Measured properties

GaP (F-43m, zincblende, donor, Ga site, for Si) by measurement -> defect level below the conduction band 0.082 eV
Si (donor (0/+), interstitial Mn paired with B, for Mn-B pair) by measurement -> defect level below the conduction band 0.55 eV
Si (donor, ionization energy, for Sb) by measurement -> defect level below the conduction band 0.043 eV
Si (for dislocation) by measurement -> defect level below the conduction band 0.52 eV
Si (electron trap, 1 MeV electron irradiated, for phosphorus-vacancy pair) by measurement -> defect level below the conduction band 0.44 eV
Ge (acceptor, plastically deformed n-type, for dislocation) by measurement -> defect level below the conduction band 0.33 eV
C (Fd-3m, diamond, compensating acceptor, ND1 centre, approximate, for vacancy) by measurement -> defect level below the conduction band 2.6 eV
GaP (F-43m, zincblende, donor, P site, for Te) by measurement -> defect level below the conduction band 0.0895 eV
Ge (donor, for Au, 300 K) by measurement -> defect level below the conduction band 0.62 eV
GaP (isoelectronic trap, P site, for N) by measurement -> defect level below the conduction band 0.008 eV
Si (for Au substitutional-Au interstitial pair) by measurement -> defect level below the conduction band 0.44 eV
InP (film, electron trap, substitutional on In site, thermal emission activation energy, for Fe) by measurement -> defect level below the conduction band 0.58 eV
GaN (film, tentatively C on Ga site donor, MBE, for C) by measurement -> defect level below the conduction band 0.11 eV
Si (interstitial, E2 level, for V) by measurement -> defect level below the conduction band 0.45 eV
Si (singly negative charge state, n-type, proton-irradiated, for divacancy) by measurement -> defect level below the conduction band 0.39 eV
Si (double acceptor level, optical threshold, for Zn, 80 K) by measurement -> defect level below the conduction band 0.52 eV